[experimental] Co5Gd (298 K): saturation magnetisation = 0.35 T
[experimental] Fe56Co7Ni7Zr10B20 (amorphous, bulk metallic glass, annealed 300 s at 800 K): saturation magnetisation = 0.96 T
[experimental] NiAlFeO4 (spinel): saturation magnetisation = 0.09 T
[experimental] Mn58Ga42 (P4/mmm, film, L1_0, MBE film on GaN (0001), 300 K): saturation magnetisation = 0.377 T
[experimental] CuFe2O4 (spinel, slowly cooled, 0 K): saturation magnetisation = 0.201 T
[experimental] Mg0.95Mn0.19Ni0.1Ti0.1Fe1.66O4 (ceramic, 298 K): saturation magnetisation = 0.1696 T
[experimental] Fe0.65Ni0.35 (nominal 36% Ni by weight): saturation magnetisation = 1.3 T
[experimental] Ni0.81Fe0.19 (Permalloy 81Ni/19Fe, 300 K): saturation magnetisation = 1.1 T
[experimental] FeBO3 (R-3c, calcite type, weak ferromagnetic moment from canting): saturation magnetisation = 0.0115 T
[experimental] Sr2FeMoO6 (tetragonal double perovskite, room-temperature value implied): saturation magnetisation = 0.251 T
[experimental] CuFe2O4 (depends on thermal treatment, 0 K): saturation magnetisation = 0.201 T
[experimental] MnBi (high temperature phase): saturation magnetisation = 0.55 T
[experimental] Pt3Mn (annealed, atomically ordered): saturation magnetisation = 0.8 T
[experimental] Sm3Fe5O12 (garnet): saturation magnetisation = 0.17 T
[experimental] FePd (P4/mmm, L1_0): saturation magnetisation = 1.382 T
[experimental] EuO (saturation, low temperature): saturation magnetisation = 2.4 T
[experimental] Fe0.879Si0.121 (polycrystal, Fe-6.5 wt% Si, rapidly quenched): saturation magnetisation = 1.8 T
[experimental] Ni0.78Fe0.22 (78 Permalloy): saturation magnetisation = 1.08 T
[experimental] Co: saturation magnetisation = 1.85 T
[experimental] CoPt (tetragonal, 298 K): saturation magnetisation = 1.01 T
[experimental] Sm2Fe17N1.56 (powder, Th2Zn17 type, 298 K): saturation magnetisation = 1.43 T
[experimental] NdFe11TiN: saturation magnetisation = 1.6 T
[experimental] Fe80B20 (amorphous, saturation induction, metallic glass ribbon): saturation magnetisation = 1.6 T
[experimental] Ni0.98Co0.02Fe2O4 (298 K): saturation magnetisation = 0.33 T